Reported measurements

formula & method & breakdown field [MV/cm] \\
\hline
SiO2 (amorphous, film, dc, thermally grown at 1200 C in dry O2) & experiment & 9 \\
SiC (critical field for avalanche breakdown) & experiment & 3 \\
CuCl (grown without flux, strained) & experiment & 0.0058 \\
SiC (4H, 300 K) & experiment & 3 \\
Al2O3 (film, 50 nm thick film, 298 K) & experiment & 7.6 \\
SiC (4H, at 1 kV operation) & experiment & 2.2 \\
BaNi0.05W0.05Ti0.9O3 (film, 290 nm thick film) & experiment & 3 \\
TiO2 (typical dielectric strength of material) & experiment & 0.02 \\
Al2O3 (ceramic, 99.5% purity, 298 K) & experiment & 0.18 \\
PbTiO3 (film, reactively sputtered) & experiment & 0.6 \\
SiO2 (amorphous, film, LPCVD from SiH4 + O2 at 450 C, undensified) & experiment & 8 \\
SiO2 (amorphous, film, CVD from SiCl2H2+N2O at 900 C, contains chlorine) & experiment & 10 \\